{"formula": "Ru (low-temperature limit (0 K), calorimetric)", "source": "experimental", "Debye temperature [K]": 555}
{"formula": "C24Rb (calorimetric)", "source": "experimental", "Debye temperature [K]": 336.5}
{"formula": "Pd (Fm-3m, fcc, low-temperature limit, calorimetric, 0 K)", "source": "experimental", "Debye temperature [K]": 274}
{"formula": "Cs (low-temperature limit, approximate)", "source": "experimental", "Debye temperature [K]": 38}
{"formula": "Si (fit where heat capacity is half the Dulong-Petit value, calorimetric)", "source": "experimental", "Debye temperature [K]": 625}
{"formula": "Zr (at T about half the Debye temperature, calorimetric)", "source": "experimental", "Debye temperature [K]": 240}
{"formula": "YS (calculated from measured sound velocities, elastic)", "source": "experimental", "Debye temperature [K]": 370}
{"formula": "Cs2S2O6 (hexagonal, Hill average of room-temperature constants, elastic, 293 K)", "source": "experimental", "Debye temperature [K]": 180.2}